Measurements on FeC0.0717 (Fm-3m, austenite, vs alpha-Fe at room temperature; Fe with one nearest C (ordered-model fit), for Fe) yield an isomer shift of -0.003 mm/s.
Measurements on EuPt2 (relative to EuF3/SmF3, 151Eu 21.6 keV, for Eu, 298 K) yield an isomer shift of -8.53 mm/s.
Measurements on FeCO3 (siderite, relative to alpha-iron; mineral in I-coal sample, for Fe, 298 K) yield an isomer shift of 1.24 mm/s.
Measurements on FeOOH (α, against metallic Fe, for Fe, 80 K) yield an isomer shift of 0.43 mm/s.
Measurements on Fe0.773Al0.227 (disordered bcc, mean, relative to alpha-Fe, disordered alloy, for Fe) yield an isomer shift of 0.086 mm/s.
By experiment, one obtains for EuSc2Se4 (151Eu, Eu2+, against Eu2O3, for Eu, 298 K) an isomer shift of -13.4 mm/s.
Measurements on FeS (tetragonal, against metallic iron, for Fe, 298 K) yield an isomer shift of 0.35 mm/s.
By experiment, one obtains for Cu (dilute Au impurity in host, extrapolated to zero Au content, relative to Au metal, for Au, 4.2 K) an isomer shift of 4.4 mm/s.
By experiment, one obtains for FeF3 (rhombohedral (r-FeF3), relative to metallic iron at 300 K, for Fe) an isomer shift of 0.49 mm/s.
By experiment, one obtains for ICl (129I, relative to ZnTe source, for I) an isomer shift of 1.73 mm/s.
By experiment, one obtains for SnCo2O4 (Fd-3m, inverse spinel, against SnO2, approximate, for Sn) an isomer shift of 0.1 mm/s.
Measurements on FeTiO3 (ilmenite, Fe2+, relative to metallic Fe, for Fe, 298 K) yield an isomer shift of 1.1 mm/s.
Measurements on TmFe4B4 (R1+eFe4B4 tetragonal (eta phase), relative to iron at room temperature; approximate formula, slight rare-earth excess, for Fe, 300 K) yield an isomer shift of 0.024 mm/s.
Measurements on FeS2 (Pa-3, pyrite, relative to iron foil, for Fe) yield an isomer shift of 0.344 mm/s.
By experiment, one obtains for Te2O4(HNO3) (against 125I/Cu, for Te, 80 K) an isomer shift of 0.89 mm/s.
Measurements on Fe0.957Ni0.043 (kamacite, relative to α-Fe at 295 K; phase in Bilibino meteorite, for Fe, 295 K) yield an isomer shift of 0.008 mm/s.
Measurements on Fe (against 310 stainless steel, for Fe, 298 K) yield an isomer shift of 0.15 mm/s.
Measurements on Ba2FeMoO6 (polycrystal, cubic double perovskite, against metallic iron; mis-site Fe on Mo site, annealed 1300 C, for Fe, 10 K) yield an isomer shift of 0.63 mm/s.
By experiment, one obtains for AsI3 (relative to ZnTe source, for I, 85 K) an isomer shift of 0.57 mm/s.
Measurements on IF7 (129I, relative to ZnTe, for I, 90 K) yield an isomer shift of -4.56 mm/s.
By experiment, one obtains for DyCr4Al8 (relative to GdF3 source, 25.6 keV gamma-ray, for Dy, 4.1 K) an isomer shift of 1.3 mm/s.
Measurements on PdMnSb (F-43m, C1b, relative to InSb at 100 K, for Sb, 100 K) yield an isomer shift of 0.7 mm/s.
Measurements on Fe(Fe(CN)6) (Berlin Green, relative to bcc Fe; high-spin Fe3+ site bonded to N, for Fe) yield an isomer shift of 0.381 mm/s.
By experiment, one obtains for FeOOH (β, vs α-Fe; doublet with 38.6% of area, for Fe, 298 K) an isomer shift of 0.39 mm/s.